Reported measurements

Task: give the experimental result for InSb (at 826.6 nm, derived from measured dielectric function).
Answer: reflectance 41 %

Task: give the experimental result for BaSO4 (at 10000 nm, barite, smooth surface).
Answer: reflectance 16 %

Q: What reflectance has been measured for Be (film, at 404.6 nm, evaporated film, possibly containing oxide or nitride)?
A: 42 %.

Task: give the experimental result for PbBi2S4 (Pnma, at 640 nm, galenobismutite, R2, polished section).
Answer: reflectance 47 %

Q: What reflectance has been measured for FeAsS (P21/c, arsenopyrite, red light, least principal value)?
A: 50 %.

Q: What reflectance has been measured for Fe3O4 (at 470 nm, magnetite)?
A: 21 %.

Task: give the experimental result for Ag (at 470 nm, native silver).
Answer: reflectance 92 %

Q: What reflectance has been measured for Rh (film, at 700 nm, freshly evaporated mirror coating, 293 K)?
A: 82 %.

Q: What reflectance has been measured for CuFe2S3 (cubanite, cubic, approximate, visible light)?
A: 35 %.

Q: What reflectance has been measured for Mg (at 7000 nm)?
A: 91 %.

Q: What reflectance has been measured for PtAs2 (Pa-3, at 400 nm, sperrylite)?
A: 59 %.

Task: give the experimental result for FeNi2S4 (at 546 nm, violarite).
Answer: reflectance 42 %

Task: give the experimental result for ZnS (F-43m, at 546 nm, sphalerite, natural mineral, in air).
Answer: reflectance 17 %

Task: give the experimental result for Ni (yellow light).
Answer: reflectance 62 %

Task: give the experimental result for CuSe (P63/mmc, at 580 nm, klockmannite, R2, higher of the anisotropic pair).
Answer: reflectance 36 %

Q: What reflectance has been measured for Ag5SbS4 (at 546 nm, stephanite, orthorhombic, R1, lower of two polarised values)?
A: 28 %.

Task: give the experimental result for SbAs (R-3m, at 580 nm, stibarsen, R2 of bireflectance pair, polished section).
Answer: reflectance 66 %

Task: give the experimental result for Cr (film, at 400 nm, electroplated, 9° incidence, hemispherical collection, 298 K).
Answer: reflectance 57 %

Task: give the experimental result for PbSb2S4 (at 650 nm, zinkenite, in air; composition reported between PbSb2S4 and Pb6Sb14S27, along c).
Answer: reflectance 39 %

Q: What reflectance has been measured for FeAsS (at 700 nm, arsenopyrite, along a)?
A: 53 %.

Q: What reflectance has been measured for FeTiO3 (R-3, at 700 nm, ilmenite, minimum)?
A: 19 %.

Task: give the experimental result for Al (at 9540 nm).
Answer: reflectance 99 %

Q: What reflectance has been measured for Pb22Sb26S61 (at 650 nm, launayite, R2, polished section)?
A: 36 %.

Task: give the experimental result for FeO(OH) (Cmc21, at 650 nm, lepidocrocite, γ, maximum over polarisation).
Answer: reflectance 15 %

Q: What reflectance has been measured for Ni (film, at 600 nm, freshly evaporated mirror coating, 293 K)?
A: 65 %.

Q: What reflectance has been measured for Cu (film, at 8000 nm, evaporated film)?
A: 99 %.

Q: What reflectance has been measured for PbTeCl2 (at 640 nm, kolarite, R2, maximum)?
A: 30 %.

Q: What reflectance has been measured for Co0.52Al0.48 (Pm-3m, at 400 nm, CsCl structure, polished and annealed, hemispherical collection, 298 K)?
A: 30 %.

Task: give the experimental result for Cr (at 200 nm).
Answer: reflectance 36 %

Q: What reflectance has been measured for Cu (at 4200 nm)?
A: 97 %.

Q: What reflectance has been measured for Ni (at 600 nm, polished surface, 293 K)?
A: 64 %.

Task: give the experimental result for TiO2 (at 2000 nm).
Answer: reflectance 17 %